## C (graphite, pyrolytic, along c, 1000 K)
Experimental results
thermal conductivity: 1.6 W/(m K)

## Y (271 K)
Experimental results
thermal conductivity: 15 W/(m K)

## Pb (373 K)
Experimental results
thermal conductivity: 32 W/(m K)

## Sn (473 K)
Experimental results
thermal conductivity: 60 W/(m K)

## U (polycrystal, 293 K)
Experimental results
thermal conductivity: 27 W/(m K)

## Au0.703Cu0.297 (composition converted from weight %, 373.15 K)
Experimental results
thermal conductivity: 68 W/(m K)

## Al2O3 (ceramic, hot pressed, typical value)
Experimental results
thermal conductivity: 29 W/(m K)

## Sb2Te3 (rhombohedral, Pb- or In-doped, along c, 298 K)
Experimental results
thermal conductivity: 2.4 W/(m K)

## UO2 (ceramic, approximate, 673 K)
Experimental results
thermal conductivity: 5.5 W/(m K)

## I (at STP)
Experimental results
thermal conductivity: 0.4 W/(m K)

## TiB2 (773 K)
Experimental results
thermal conductivity: 50 W/(m K)

## B (100 K)
Experimental results
thermal conductivity: 170 W/(m K)